According to lab measurements, SiO2 (amorphous) has a band gap of 8.8 eV.